[experimental] HgI2: density = 6271 kg/m³
[experimental] Al2O3: density = 4020 kg/m³